Laboratory data

composition, source, unit cell
Cs4Ge2Se8 (monoclinic), experimental, "a = 15.278 Å, b = 7.624 Å, c = 10.09 Å"
CrB (orthorhombic (ξ)), experimental, b = 7.8 Å